| compound | Grüneisen parameter, measured |
|---|---|
| KCl (300 K) | 1.44 |
| Cu | 1.8 |
| Cu (298 K) | 1.86 |
| TiO2 | 1.72 |
| Pb (close-packed) | 2.7 |
| Ag | 2.47 |
| K (high-temperature limit) | 1.15 |
| ZnO | 0.81 |
| Ca3Al2(SiO4)3 (Ia-3d, grossular garnet, 1000 K) | 1.18 |
| SiO2 (amorphous, fused silica) | 0.03 |
| LiF (low-temperature limit) | 1.6 |
| Sr(NO3)2 (macroscopic) | 1 |